formula	thermal conductivity (experimental) [W/(m K)]
BaSO4 (baryte, average of literature measurements, mostly 20-35 C, 298 K)	2
BiSbTe3 (p-type, PbI2-doped, 350 K)	1.4
BiSbTe3 (lattice part, p-type, in the basal plane, 298 K)	0.6
Sb2Te3 (bulk sample)	1.7
NiTi (martensite)	8.6
ThO2 (sample density 9110 kg/m3, 1500 K)	2.73
Pt (1000 K)	78.7
As (polycrystal, 200 K)	69
Bi2Te3 (rhombohedral, approximate value, in the basal plane)	1.5
BeO (ceramic, 94% dense, 298 K)	285
Sb (200 K)	30.2
Ge (cubic, 298 K)	62.8
Ni (solid at the melting point, 1728 K)	70
Ta (bcc, 293 K)	55
Si (film, single-crystal SOI layer, 3 um thick, B-doped 1.0e18 cm-3, 300 K)	119
CaCO3 (calcite, 298 K)	3.3
SiO2 (α-quartz, in the basal plane)	6.69
Al2O3 (R-3c, ceramic, α, 99% alumina ceramic)	37.7
Bi2Te3 (lattice part, 298 K)	1.6
TiB2 (ceramic, monolithic, hot pressed, approximate value)	64
KF (polycrystal, pressed at 8000 atm, 83 K)	23.4
Co (298 K)	81.6
SiO2 (quartz, along c, 311 K)	10.9
Ni0.78Cr0.22 (approximate, alloy composition given in wt%, 573 K)	17
Mg2Si (lattice part, approximate, 300 K)	8
CoSb3 (polycrystal, nanograined, chemically synthesised, hot-pressed at 600 C, 298 K)	4.7
GdCa4O(BO3)3 (along X (dielectric axis), 293 K)	2.54
Y (polycrystal, 600 K)	21
Si3N4 (ceramic)	90
Al2O3 (ceramic, 99.9% alumina, translucent, 3.99 g/cm3, 293 K)	39.7
H2 (solid, solid, para with 0.5% ortho, 4 K)	200
Nb (298 K)	52.4